{"formula": "V7Se8 (NiAs derivative)", "source": "measured", "Néel temperature [K]": 505}
{"formula": "BaNi2(PO4)2 (R-3)", "source": "measured", "Néel temperature [K]": 24}
{"formula": "Ho (hexagonal)", "source": "measured", "Néel temperature [K]": 133}
{"formula": "V2O3", "source": "measured", "Néel temperature [K]": 160}
{"formula": "MnCl2 (anhydrous)", "source": "measured", "Néel temperature [K]": 1.96}
{"formula": "YBa2Cu3O6.1 (Cu(2) site order, approximate)", "source": "measured", "Néel temperature [K]": 410}
{"formula": "Mn0.78Cu0.22 (approximate)", "source": "measured", "Néel temperature [K]": 220}
{"formula": "FeS (approximate)", "source": "measured", "Néel temperature [K]": 595}
{"formula": "NdNi2B2C", "source": "measured", "Néel temperature [K]": 5}
{"formula": "Ce2NiGa12 (P4/nbm)", "source": "measured", "Néel temperature [K]": 10}
{"formula": "PrBa2Cu3O6.35 (plane Cu2 spin ordering)", "source": "measured", "Néel temperature [K]": 347}
{"formula": "MnF2 (rutile)", "source": "measured", "Néel temperature [K]": 67}